compound, source, cohesive energy [kJ/mol]
"Sn (enthalpy at 298 K, per formula unit, 298.15 K)", experimental, 302.1
Si (enthalpy of atomisation), experimental, 456
"W (standard enthalpy of atomization at 25 C, most stable form, 298 K)", experimental, 843
"Ta (bcc, heat of sublimation)", experimental, 781.6
Ni (sublimation enthalpy to atoms), experimental, 430.1
"Tl (sublimation enthalpy to atoms at 298 K, 298 K)", experimental, 182.21
"Be (enthalpy of atomisation at 25 C, 298 K)", experimental, 324
"Re (P63/mmc, hcp, standard enthalpy of atomization, 298 K)", experimental, 774